Laboratory data

Q: What cohesive energy has been measured for Ca (standard enthalpy of atomization)?
A: 177 kJ/mol.

Q: What cohesive energy has been measured for Po (enthalpy of atomisation at 298.15 K, 298.15 K)?
A: 146 kJ/mol.

Task: give the experimental result for Xe (fcc, extrapolated to 0 K and zero pressure, 0 K).
Answer: cohesive energy 16 kJ/mol

Task: give the experimental result for Si (enthalpy of atomisation at 298 K, not 0 K, 298 K).
Answer: cohesive energy 450 kJ/mol

Task: give the experimental result for Si (atomisation enthalpy at 298.15 K, 298 K).
Answer: cohesive energy 455.6 kJ/mol

Q: What cohesive energy has been measured for Mg (atomisation enthalpy from standard state)?
A: 146.4 kJ/mol.

Task: give the experimental result for Mn (standard atomisation enthalpy at 298 K, 298.15 K).
Answer: cohesive energy 285.9 kJ/mol

Task: give the experimental result for Fe (standard sublimation enthalpy, not 0 K).
Answer: cohesive energy 416 kJ/mol

Task: give the experimental result for W (standard enthalpy of atomisation, 298 K).
Answer: cohesive energy 849 kJ/mol

Task: give the experimental result for Sr (sublimation enthalpy at 298 K, 298 K).
Answer: cohesive energy 164.1 kJ/mol

Task: give the experimental result for Zn (enthalpy of atomization).
Answer: cohesive energy 130.7 kJ/mol

Task: give the experimental result for Mg (atomisation enthalpy at 298 K, from standard state, 298 K).
Answer: cohesive energy 147.1 kJ/mol

Task: give the experimental result for W (Im-3m, bcc, sublimation enthalpy).
Answer: cohesive energy 850 kJ/mol

Q: What cohesive energy has been measured for Pt (heat of sublimation)?
A: 565.7 kJ/mol.

Task: give the experimental result for Cs (standard enthalpy of atomisation, not 0 K energy).
Answer: cohesive energy 78.2 kJ/mol

Q: What cohesive energy has been measured for Sr (Fm-3m, fcc, standard enthalpy of atomisation, 298 K)?
A: 164.4 kJ/mol.

Q: What cohesive energy has been measured for Ca (standard enthalpy of atomisation, not 0 K, 298 K)?
A: 178.2 kJ/mol.

Q: What cohesive energy has been measured for Se (enthalpy of atomisation)?
A: 235.35 kJ/mol.

Q: What cohesive energy has been measured for PbCl2 (atomisation enthalpy at 298 K, 298.15 K)?
A: 797.8 kJ/mol.

Task: give the experimental result for BeCl2 (enthalpy of atomisation at 298.15 K, 298 K).
Answer: cohesive energy 1058.1 kJ/mol

Task: give the experimental result for Pr (atomisation enthalpy at 298 K, from standard state, 298 K).
Answer: cohesive energy 372.8 kJ/mol

Q: What cohesive energy has been measured for Cs (standard enthalpy of atomization at 298 K, 298 K)?
A: 78 kJ/mol.

Task: give the experimental result for P (red, standard enthalpy of atomisation).
Answer: cohesive energy 334 kJ/mol

Q: What cohesive energy has been measured for Li (enthalpy of atomization at 298.15 K, 298.15 K)?
A: 159.4 kJ/mol.

Q: What cohesive energy has been measured for B (atomisation enthalpy from standard state)?
A: 560 kJ/mol.

Task: give the experimental result for Y (sublimation enthalpy at 25 C, 298 K).
Answer: cohesive energy 417.32 kJ/mol

Q: What cohesive energy has been measured for Be (standard enthalpy of atomization at 298 K, 298 K)?
A: 324 kJ/mol.

Q: What cohesive energy has been measured for C (graphite, standard enthalpy of atomization)?
A: 717 kJ/mol.

Q: What cohesive energy has been measured for Pd (enthalpy of atomization from standard state, 298 K)?
A: 377 kJ/mol.

Task: give the experimental result for Tm (P63/mmc, hcp, sublimation enthalpy at 298 K, 298 K).
Answer: cohesive energy 232.2 kJ/mol

Q: What cohesive energy has been measured for Nd (heat of sublimation at 298 K, 298 K)?
A: 327.6 kJ/mol.

Task: give the experimental result for K (heat of atomization at 25 C, 298 K).
Answer: cohesive energy 90 kJ/mol